In the laboratory, LiH3(SeO3)2 (monoclinic) shows a melting point of 110 °C. According to lab measurements, KMnCl3 has a melting point of 507 °C.